Measured properties

formula & method & density [g/cm³] \\
\hline
NH4(Co(NH3)2(NO2)4) (orthorhombic) & experiment & 1.9 \\
TbOF & experiment & 7.89 \\
Mg3As2 (Ia-3, D5_3) & experiment & 3.165 \\
Cd(OH)2 (Cm, powder, γ, monoclinic Im, directly measured density, not X-ray) & experiment & 4.81 \\
Mn (A12, 293 K) & experiment & 7.5 \\
CaMgSiO4 (Pnma, olivine, 298 K) & experiment & 3.046 \\
Mn2Cl(OH)3 (Pnma, kempite, approximate) & experiment & 2.94 \\
Zn(NO3)2(Hg(CN)2)2(H2O)7 (C2/c) & experiment & 2.89 \\
Ar (solid, solid at melting point, 83.8 K) & experiment & 1.622 \\
HfS2 & experiment & 6.03 \\
FeSiO3 (orthoferrosilite, specific gravity of mineral) & experiment & 3.9 \\
KCoF3 (Pm-3m, cubic perovskite, 298 K) & experiment & 3.821 \\
Cu2CdGeTe4 (I-42m, stannite, 300 K) & experiment & 6.12 \\
BaTm2S4 (Pnma, CaFe2O4 type) & experiment & 5.75 \\
ZnS (F-43m, zincblende, 300 K) & experiment & 4.11 \\
Mg0.5NiFe(TeO3)3(H2O)4.5 (keystoneite, calculated from X-ray cell) & experiment & 4.27 \\
Ag1.55Cu0.45S (cubic, form II, 389 K) & experiment & 6.736 \\
Cu (99.999% wrought, 293 K) & experiment & 8.96 \\
Co2SiO4 (Pnma, orthorhombic) & experiment & 4.74 \\
PbFe12O19 (M-type hexaferrite) & experiment & 5.65 \\
Tl (initial density of shock-test sample) & experiment & 11.84 \\
C (Fd-3m, diamond, specific gravity) & experiment & 3.52 \\
Po (β (simple rhombohedral), 298 K) & experiment & 9.352 \\
SiO2 (tridymite, specific gravity of mineral) & experiment & 2.26 \\
CsInSn2Se6 (trigonal) & experiment & 5.02 \\
CuS (covellite) & experiment & 4.66 \\
K2Si2O5 (orthorhombic) & experiment & 2.46 \\
CdSeO4(H2O)2 (orthorhombic) & experiment & 3.632 \\
ThO2 & experiment & 10.03 \\
NiO (Fm-3m, bunsenite) & experiment & 6.806 \\
Ca2Mg5Si8O22(OH)2 (C2/m, tremolite, 298 K) & experiment & 2.977 \\
LiF (573 K) & experiment & 2.55 \\